Laboratory data

By experiment, one obtains for Mn5(AsO3OH)2(AsO4)2(H2O)10 (P-1, at 589 nm, geigerite, least principal value) a refractive index of 1.601.
Measurements on AsSe (amorphous, film, at 1240 nm, annealed at 150 C) yield a refractive index of 2.7.
Measurements on LiYF4 (at 589.3 nm, in the basal plane) yield a refractive index of 1.454.
By experiment, one obtains for (PNF2)4 (P21/c, monoclinic, greatest principal value) a refractive index of 1.463.
By experiment, one obtains for Si3N4 (at 589 nm, α, least principal value) a refractive index of 2.05.
Measurements on CaMgSi2O6 (at 589 nm, diopside, mean of principal indices) yield a refractive index of 1.683.
By experiment, one obtains for Cs2Pt(NO2)4Cl2 (isomer with Cl trans to Cl, least principal value) a refractive index of 1.702.
By experiment, one obtains for CdTe (at 32000 nm) a refractive index of 2.51.
Measurements on SiC (P63mc, at 589 nm, 6H, in the basal plane) yield a refractive index of 2.647.
Measurements on CsH2AsO4 (at 694.3 nm, in the basal plane, 298 K) yield a refractive index of 1.5632.
Measurements on Zn2AsO4(OH)(H2O) (at 589 nm, legrandite, birefringent, single value) yield a refractive index of 1.71.
By experiment, one obtains for Ca2(CO3)F2 (Pbcn, at 589 nm, brenkite, greatest principal value) a refractive index of 1.593.
By experiment, one obtains for K2ZrSi2O7 (at 589 nm, khibinskite, least principal value) a refractive index of 1.665.
Measurements on BN (at 540-3540 GHz, in the basal plane) yield a refractive index of 2.16.
Measurements on Sr5(PO4)3Cl (at 589 nm, in the basal plane) yield a refractive index of 1.65.
Measurements on Na2Al2Si3O10(H2O)2 (at 671 nm, natrolite, greatest principal value) yield a refractive index of 1.4881.
Measurements on K6BAl4Si6O20(OH)4Cl (P-421c, at 589 nm, kalborsite, in the basal plane) yield a refractive index of 1.525.
By experiment, one obtains for CaCu(AsO4)(OH) (at 589 nm, conichalcite, natural sample from Guchab, greatest principal value) a refractive index of 1.815.
Measurements on Mn2SiO3(OH)2(H2O) (Pca21, at 589 nm, nchwaningite, greatest principal value) yield a refractive index of 1.69.
Measurements on TiO2 (at 633 nm, rutile) yield a refractive index of 2.58.
Measurements on CaB2(SiO4)2 (at 589 nm, danburite, middle principal value) yield a refractive index of 1.629.
Measurements on NaCa5Al10Si3P5O36(H3O2)6(H2O)8 (at 589 nm, viseite) yield a refractive index of 1.53.
By experiment, one obtains for Ca3Mn(SO4)2(OH)6(H2O)3 (at 589 nm, despujolsite, along c) a refractive index of 1.682.
Measurements on Ca2Al2FeSi3O12(OH) (P21/m, at 589 nm, epidote, greatest principal value) yield a refractive index of 1.787.